According to lab measurements, Al (derived from tabulated expansion, bulk modulus, density and specific heat) has a Grüneisen parameter of 2.061.

In the laboratory, SrO (Fm-3m, NaCl structure, thermodynamic) shows a Grüneisen parameter of 1.68.

According to lab measurements, NaCl has a Grüneisen parameter of 1.56.

In the laboratory, SrTiO3 (Pm-3m, cubic perovskite, 293 K) shows a Grüneisen parameter of 1.7.

In the laboratory, Mo (bcc) shows a Grüneisen parameter of 1.57.

According to lab measurements, CoF2 (P42/mnm, rutile, thermodynamic, from Hill average bulk modulus, 298 K) has a Grüneisen parameter of 0.827.

According to lab measurements, NaCl (Fm-3m, rock salt, 297 K) has a Grüneisen parameter of 1.556.

In the laboratory, RbCl (Fm-3m, rock salt, 300 K) shows a Grüneisen parameter of 1.618.

In the laboratory, SrO shows a Grüneisen parameter of 1.74.

In the laboratory, Sn (298 K) shows a Grüneisen parameter of 2.01.

In the laboratory, PbTe (Fm-3m, rocksalt) shows a Grüneisen parameter of 2.03.

In the laboratory, Ni (298 K) shows a Grüneisen parameter of 2.2.

According to lab measurements, Mg has a Grüneisen parameter of 1.48.

In the laboratory, Fe (298 K) shows a Grüneisen parameter of 1.59.

According to lab measurements, Zn (from measured expansion, compressibility, heat capacity, 298 K) has a Grüneisen parameter of 2.01.

According to lab measurements, Al2O3 (R-3c, α-Al2O3, 298 K) has a Grüneisen parameter of 1.27.